formula & method & activation energy of diffusion [eV] \\
\hline
KI (Fm-3m, NaCl type, for I, 733 to 953 K) & experiment & 1.1 \\
CaF2 (approximate, below about 900 C, neutron-irradiated, includes trapping at radiation-induced vacancies, for Ar) & experiment & 6 \\
Au (for Fe, 1027 to 1221 K) & experiment & 1.8 \\
Na (Im-3m, bcc, self-diffusion, for Na) & experiment & 0.5 \\
RbI (337 C to melting point, for Kr) & experiment & 0.31 \\
CdSe (self-diffusion, Se-saturated, for Cd, 1033 to 1212 K) & experiment & 2.4 \\
LiNbO3 (effective, proton exchange in pyrophosphoric acid, for H, along c) & experiment & 0.85 \\
Nb (Im-3m, bcc, dilute limit, for T) & experiment & 0.13 \\
Ag (self-diffusion, single-vacancy process, for Ag) & experiment & 1.8 \\
RbBr (150 C to melting point, for Kr) & experiment & 1.3 \\
AgI (powder, α, pressed powder, for I, 418 to 813 K) & experiment & 0.7 \\
InSb (for Co) & experiment & 0.25 \\